Reported measurements

Measurements on SiO2 (α-quartz, 300 K) yield a bulk modulus of 38.1 GPa.
By experiment, one obtains for Gd3Ga5O12 (Ia-3d, garnet) a bulk modulus of 171 GPa.
By experiment, one obtains for SrO (Fm-3m, halite, isothermal, 298 K) a bulk modulus of 91 GPa.
Measurements on Zr2SC (MAX phase) yield a bulk modulus of 186 GPa.